By experiment, one obtains for Sr(Rh0.5Sb0.5)O3 (orthorhombic) a unit cell of a = 5.77 Å, b = 5.55 Å, c = 7.99 Å.
By experiment, one obtains for Nd3Ni2B2N3 (tetragonal) a unit cell of a = 3.6 Å, c = 20.49 Å.
By experiment, one obtains for HfC (face-centred cubic) a unit cell of a = 4.641 Å.
By experiment, one obtains for As (trigonal) a unit cell of a = 3.76 Å, c = 10.548 Å.